CeO2 by measurement -> band gap 3.78 eV
Ga2O3 (C2/m, β, indirect, undoped, absorption edge, 298 K) by measurement -> band gap 4.46 eV
Pb2Se2O7 (orthorhombic) by measurement -> band gap 3.49 eV
C (diamond, low temperature) by measurement -> band gap 5.49 eV
Zn0.67Mg0.33O (film, pulsed laser deposited, at onset of MgO segregation) by measurement -> band gap 4.0 eV
GaAs (F-43m, zincblende, direct, cryogenic temperature) by measurement -> band gap 1.52 eV
GaAs (F-43m, zincblende, direct, approximate, from emitted photon energy) by measurement -> band gap 1.42 eV
GaN (direct, 0 K) by measurement -> band gap 3.49 eV
PbTe (300 K) by measurement -> band gap 0.3 eV
InP (bulk, listed as optical band gap) by measurement -> band gap 1.35 eV
ZnSe (P63mc, wurtzite, 300 K) by measurement -> band gap 2.83 eV
GaAs (GaAs layers of InGaAs/GaAs quantum well sample, photoreflectance, 300 K) by measurement -> band gap 1.42 eV